composition, source, refractive index
MgO (mean index), measured, 1.736
"TiO2 (film, at 600 nm, evaporated layer)", measured, 2.75
"SiO2 (at 589 nm, quartz, typical value, in the basal plane)", measured, 1.544
"NaAlSi3O8 (at 589 nm, analbite, least principal value)", measured, 1.527
"Cu (film, at 1030 nm)", measured, 0.43
"Fe2(SO4)3(H2O)9 (at 671 nm, coquimbite, along c)", measured, 1.5468
"Al2SiO5 (at 589 nm, andalusite, greatest principal value)", measured, 1.643
"Mn7SbAsO12 (Imma, at 589 nm, manganostibite, least principal value)", measured, 1.92
"MgF2 (polycrystal, at 1550 nm, Intran 1)", measured, 1.376
ZrSiO4 (at 589.3 nm), measured, 1.95
"SiO2 (at 589 nm, α-cristobalite, in the basal plane)", measured, 1.487
"AgGaS2 (at 633 nm, along c)", measured, 2.5
"Na2H2P2O7(H2O)6 (at 535 nm, middle principal value)", measured, 1.4672
"NH4H2PO4 (tetragonal, in the basal plane)", measured, 1.53
TiO2 (approximate), measured, 2.4
"LiKSO4 (at 656 nm, along c)", measured, 1.4703